Values from experiment

C (P63/mmc, graphite, approximate value, in the basal plane) by measurement -> resistivity 40 μΩ cm